Reported measurements

Experiments find that Ca3CoMnO6 has a spontaneous polarisation of 0.009 μC/cm².
Experiments find that KH2PO4 (below Curie point) has a spontaneous polarisation of 5 μC/cm².
Experiment gives Ba0.85Ca0.15Zr0.1Ti0.9O3 (ceramic, doped with 0.08 wt% ZnO) a spontaneous polarisation of 20 μC/cm².
Experiment gives PbZr0.58Ti0.42O3 (film, rhombohedral perovskite, saturation polarisation, sputtered film annealed at 550 C) a spontaneous polarisation of 50 μC/cm².
Experiment gives BaTiO3 (perovskite, saturation polarisation at high field, 296 K) a spontaneous polarisation of 26 μC/cm².
Experiments find that Pb0.8Ba0.2Zn0.2667Nb0.5333Ti0.2O3 (ceramic, saturation polarisation of ceramic from P-E loop, 298 K) has a spontaneous polarisation of 12 μC/cm².
Experiments find that LiNbO3 (remnant polarisation, bulk) has a spontaneous polarisation of 71 μC/cm².